Values from experiment

| composition | monoclinic angle β [°], measured |
|---|---|
| Na2Zr(PO4)(CO3)(OH)(H2O)2 (voggite, I2/m setting) | 116.12 |
| Cs3B7O12 (monoclinic, 9-fold supercell, 293 K) | 101.05 |
| NH4B5O6(OH)4 (larderellite) | 96.75 |
| NiCO3(H2O)6 (hellyerite) | 94 |
| Na(UO2)(SeO3)(HSeO3)(H2O)4 (P21/n setting) | 105.05 |
| ReCl5 | 109.1 |
| Cu2Cl(OH)3 (botallackite) | 92.75 |
| CdK2(PO3)4 | 101.85 |
| Na2ReF6 (Na2SnF6 type) | 117.2 |
| BiPO4 (powder, monoclinic P21/m) | 96.285 |
| Al(PO3)3 (monoclinic) | 81.63 |
| Na2TiF6 (twinned crystal, pseudo-trigonal) | 90 |
| Fe3(PO4)2(H2O)8 (vivianite) | 104.27 |
| Y5S7 (monoclinic) | 104.82 |
| CaAl2Si2O8(H2O)4 (gismondite, 15 K) | 93.11 |
| K2Sn2S5 (monoclinic) | 108.35 |
| GdCl3(H2O)6 (298 K) | 93.65 |
| MgAsO3(OH)(H2O)7 (rösslerite, monoclinic) | 95.7 |
| Al2Si2O5(OH)4(H2O)2 (halloysite (10 A), two-layer monoclinic) | 99.7 |
| Y2O2SO4 (powder) | 107.38 |
| NH4La(SO4)2(H2O)4 | 97.45 |
| Nd3Br(SiS4)2 | 97.66 |
| CsHSO4 | 119.39 |
| Ba8SiFeUS14 (monoclinic, 100 K) | 111.24 |
| HoRb(PO3)4 (type IV) | 106.28 |
| Mn2V2O7 (thortveitite type, monoclinic) | 103.57 |
| TlGdSe2 (monoclinic) | 110 |
| MnWO4 (powder, NiWO4 type, 298 K) | 91.16 |
| Cr(NH3)4F2I(H2O) (trans isomer) | 98.47 |
| KAlSi3O8 (sanidine) | 115.94 |
| LaB3O6 (monoclinic LaB3O6 type, I2/a setting) | 93.63 |
| MnFe2F8(H2O)2 (Fe3F8(H2O)2 type) | 118.09 |